Reported measurements

composition	unit cell (lab-measured)
Ag0.93Cu1.07S (hexagonal, form II, 373 K)	a = 4.138 Å, c = 7.105 Å
Ba0.95Dy0.05Ti0.95Sc0.05O3 (ceramic, pseudocubic)	a = 4.015 Å